Laboratory data

ZnSe | lab-measured | density 5.28 g/cm³
CaFeSi2O6 (C2/c, hedenbergite, C-centered clinopyroxene, from unit cell) | lab-measured | density 3.656 g/cm³
OsP4 (P-1, h (triclinic), 298 K) | lab-measured | density 6.73 g/cm³
Tl (rounded value, 298 K) | lab-measured | density 11.9 g/cm³
Zr (P63/mmc, hcp, 293 K) | lab-measured | density 6.53 g/cm³
K2Se (cubic) | lab-measured | density 2.29 g/cm³
SrSi2 (I41/amd, α-ThSi2 type, high-pressure high-temperature synthesised form) | lab-measured | density 3.51 g/cm³
CeO2 (ceramic, listed as bulk density) | lab-measured | density 7.3 g/cm³
FeF3 | lab-measured | density 3.5 g/cm³
Ba(MnO4)2 (orthorhombic) | lab-measured | density 3.77 g/cm³
MnAl2O4 | lab-measured | density 4.12 g/cm³
MnAl(PO3OH)2(OH)(H2O)6 (sinkankasite, triclinic) | lab-measured | density 2.27 g/cm³
W3Ru2 (approximate) | lab-measured | density 16.8 g/cm³
MnCO3 (rhodochrosite, 294.3 K) | lab-measured | density 3.633 g/cm³
IrBiTe (Pa-3, mayingite, from X-ray cell) | lab-measured | density 12.77 g/cm³
BN (F-43m, polycrystal, cubic, compact pressed at 2360 C, no residual graphitic BN) | lab-measured | density 3.48 g/cm³
NdBr3 | lab-measured | density 5.3 g/cm³
Be4Si2O7(OH)2 (bertrandite, 298 K) | lab-measured | density 2.6 g/cm³
Pb5(PO4)3Cl (pyromorphite, specific gravity of mineral) | lab-measured | density 7.04 g/cm³
Cr7C3 (P63mc, Cr7C3 type, hexagonal) | lab-measured | density 6.92 g/cm³
Al5(CO3)(OH)13(H2O)5 (scarbroite) | lab-measured | density 2 g/cm³
PuSiO4 (α, tetragonal) | lab-measured | density 7.366 g/cm³
Au (solid at melting point, 1337 K) | lab-measured | density 18.4 g/cm³
NaNO3 (soda niter, given as specific gravity) | lab-measured | density 2.257 g/cm³
Zr0.7Pd0.3 (amorphous) | lab-measured | density 7.86 g/cm³
Ca3Al2Si3O12 (grossular (garnet)) | lab-measured | density 3.59 g/cm³
HgI2 (β, orthorhombic, 400 K) | lab-measured | density 6.094 g/cm³
FeS (hexagonal) | lab-measured | density 4.82 g/cm³
MgO (Fm-3m, powder, NaCl type, heavy magnesia grade) | lab-measured | density 3.58 g/cm³
Ca2ZnSi2O7 (hardystonite, natural mineral, from specific gravity) | lab-measured | density 3.4 g/cm³
Nd2O3 | lab-measured | density 7.28 g/cm³
Rh5Ge3 (Pbam, orthorhombic) | lab-measured | density 10.6 g/cm³